Reported measurements

Experiment gives Fe0.95Ni0.05 (kamacite, approximate composition, for Fe, 298 K) a hyperfine field of 33.8 T.

Experiments find that Fe2O3 (maghemite (γ), B (octahedral) site, for Fe, 298 K) has a hyperfine field of 49.9 T.

Experiment gives MgFe2O4 (spinel, tetrahedral site, formed in olivine heated 70 h at 1200 °C, for Fe, 298 K) a hyperfine field of 46.4 T.

Experiment gives FeOOH (δ, large crystals, for Fe, 295 K) a hyperfine field of 42 T.

Experiments find that Fe (dilute impurity in iron host, for Tm) has a hyperfine field of 625 T.

Experiment gives Fe0.83Si0.17 (Fe with 3 Si nearest neighbours, for Fe) a hyperfine field of 24.3 T.

Experiments find that YBa2Cu3O6 (powder, Cu(2) plane site, antiferromagnetic state, low oxygen content (y near 6), for Cu) has a hyperfine field of 7.95 T.

Experiment gives Fe2O3 (α, Fe3+, for Fe, 298 K) a hyperfine field of 51.5 T.

Experiments find that Fe5Si3 (η, hexagonal, low-field Fe site, for Fe, 77 K) has a hyperfine field of 13 T.

Experiments find that Fe2CoSi (film, Fe site with 8 magnetic (Fe or Co) nearest neighbours, epitaxial (111) film 25 nm on Ge, for Fe) has a hyperfine field of 32.8 T.

Experiment gives Fe0.75Co0.25 (bcc, for Fe, 298 K) a hyperfine field of 36.5 T.

Experiments find that YFeO3 (powder, perovskite, in milled and annealed mixture with hematite, for Fe, 298 K) has a hyperfine field of 49.7 T.

Experiment gives Gd2Co7B3 (Co 6i2 site, second of two signals, for Co, 4.2 K) a hyperfine field of 0.91 T.

Experiment gives Pt0.07Ni0.93 (at 195Pt nucleus, field negative, for Pt, 29 K) a hyperfine field of 34 T.

Experiment gives LaCo12B6 (low-field line, Co in domains, for Co, 4.2 K) a hyperfine field of 3.88 T.

Experiment gives Fe82B10Sc8 (amorphous, average of field distribution, for Fe, 4.2 K) a hyperfine field of 25.1 T.

Experiments find that FeOOH (δ' (feroxyhite), octahedral Fe3+, for Fe, 298 K) has a hyperfine field of 44.8 T.

Experiments find that Fe1.5Ti0.5O3 (ilmenite-hematite, rhombohedral solid solution, for Fe, 298 K) has a hyperfine field of 44.5 T.

Experiments find that La0.38Eu0.29Ca0.33MnO3 (transferred field at Eu site, for Eu, 18 K) has a hyperfine field of 3.5 T.

Experiment gives Dy2Fe23B3 (48e2 site, sample listed as amorphous, for Fe, 298 K) a hyperfine field of 25.2 T.

Experiments find that Fe23Zr6 (Fm-3m, Fe3 site (32f), for Fe, 298 K) has a hyperfine field of 23.8 T.

Experiments find that Fe2O3 (R-3c, hematite, ambient pressure, for Fe) has a hyperfine field of 51.4 T.

Experiments find that Fe81Ga19 (D03, mean field, D03 D-site (eight Fe neighbours), for Fe, 298 K) has a hyperfine field of 31.6 T.

Experiment gives Fe2O3 (maghemite, sextet with isomer shift 0.48 mm/s, for Fe, 4.2 K) a hyperfine field of 52 T.

Experiment gives Eu8Ga16Ge30 (Eu in small cages, from spectral fit, for Eu) a hyperfine field of 20 T.

Experiments find that Gd3Co11B4 (6i site, for Co, 4.2 K) has a hyperfine field of 1.8 T.

Experiments find that Fe (Im-3m, α, for Fe, 4.2 K) has a hyperfine field of 33.9 T.

Experiments find that Zn0.075Fe2.925O4 (powder, spinel, tetrahedral A site, fine co-precipitated powder, for Fe, 298 K) has a hyperfine field of 48.4 T.

Experiments find that Gd3Fe5O12 (garnet, octahedral B site, for Fe) has a hyperfine field of 55 T.

Experiments find that PrCo12B6 (Co in domain-wall centre, for Co, 4.2 K) has a hyperfine field of 2.2 T.

Experiments find that Fe78Sn2B20 (amorphous, approximate peak of field distribution, field positive, for Sn, 298 K) has a hyperfine field of 2.5 T.

Experiment gives NdFe12B6 (18g site, metastable phase in multiphase sample, for Fe, 20 K) a hyperfine field of 16.9 T.